Experiments find that Ba3ZnNb2O9 (complex perovskite, at microwave frequency) has a static permittivity of 41.1.

Experiment gives KH2AsO4 (constant stress (unclamped), along c) a static permittivity of 21.

Experiments find that FeO (288 K) has a static permittivity of 14.2.

Experiment gives Al2O3 (approximate, 298 K) a static permittivity of 8.8.

Experiment gives Pb0.92La0.08(Zr0.70Ti0.30)0.98O3 (ceramic) a static permittivity of 5400.

Experiment gives BaTiO3 (unclamped, low frequency, in the basal plane) a static permittivity of 3600.

Experiment gives GaAs (298 K) a static permittivity of 13.6.

Experiment gives NH4H2AsO4 (constant strain (clamped), in the basal plane) a static permittivity of 74.

Experiments find that TlCl (low temperature) has a static permittivity of 37.6.

Experiment gives Fe2O3 (hematite, at MHz frequencies) a static permittivity of 25.

Experiment gives Bi6Zn2Ta4O21 (ceramic, β, high-temperature form (H-BZT), at 6.3 GHz) a static permittivity of 63.6.

Experiments find that (K0.5Na0.5NbO3)0.98(BaTiO3)0.02 (ceramic) has a static permittivity of 1003.

Experiment gives H2O (ice, at 40-80 Hz, 81 K) a static permittivity of 3.

Experiment gives CaF2 (Fm-3m, fluorite, 298 K) a static permittivity of 6.63.

Experiment gives ZnTiO3 (ceramic, hexagonal, microwave, around 10 GHz) a static permittivity of 19.

Experiment gives AgCl (290 K) a static permittivity of 11.14.